composition	optical gap (measured) [eV]
PbSnS2	1.1
MoTe2 (monolayer, direct gap)	1.1
La0.65Ta0.35O1.85 (amorphous, film, annealed, oxygen content nominal from valences, spectroscopic ellipsometry)	5.2
Bi2S3 (film, RF-sputtered, annealed 1 h in sulfur at 300 °C, Tauc plot)	1.8
Si (amorphous, film, hydrogenated a-Si:H, LEPECVD at 200-350 °C)	1.9
MgBi2O6 (P42/mnm, trirutile, diffuse reflectance)	1.8
ZnO (film, undoped, transmittance fit)	3.3
V2O5 (film, direct forbidden fit, electron-beam deposited at 303 K)	2.3
In2Se3 (film, hexagonal γ, UV-vis spectroscopy)	1.8
ZnO (film, hexagonal, direct, nanocrystalline, annealed at 450 C, optical absorption, 298 K)	3.4
(In0.0035Ga0.9965)2O3 (film)	4.8
GeSe2 (amorphous, approximate, 298 K)	2.2